compound	linear thermal expansion coefficient (experimental) [10⁻⁶/K]
ZnO (zincite, in the basal plane)	6
Be (hexagonal, along a, 300 K)	12.3
In (tetragonal, along c, 293 K)	-9.6
La0.8Ca0.2MnO3 (ceramic, approximate value, dense bar)	10
W0.75Re0.25 (annealed, 1273 K)	5.04
K2Si4O9 (amorphous)	11.3
ZrC (Fm-3m, rocksalt, 298 K)	7.5
Dy (P63/mmc, hcp (A3), in the basal plane, 297 K)	7.1